Reported measurements

YBa2Cu3O6.0 | measured | bulk modulus 100 GPa
CaSO4(H2O)2 (gypsum) | measured | bulk modulus 40 GPa
Ga (300 K) | measured | bulk modulus 57 GPa
Na4Al3Si3O12Cl (sodalite, K' assumed 4) | measured | bulk modulus 52 GPa
Co2SiO4 (Fd-3m, γ (spinel), isothermal, K' fixed at 4.0, 298 K) | measured | bulk modulus 219 GPa
RbCl (Pm-3m, CsCl structure, high-pressure phase, equation-of-state fit extrapolated to zero pressure) | measured | bulk modulus 18 GPa
CaSi2O5 (C2/c, titanite structure, A2/a, isothermal, high-pressure phase, K' fixed at 4) | measured | bulk modulus 178 GPa
Pd (cubic, from single-crystal elastic constants, 80 K) | measured | bulk modulus 196 GPa